Reported measurements

## CdSe (P63mc, wurtzite, approximate, split-off band to upper two valence bands, 1.8 K)
Experimental results
spin-orbit splitting of the valence band: 0.4327 eV

## HgTe (300 K)
Experimental results
spin-orbit splitting of the valence band: 1.08 eV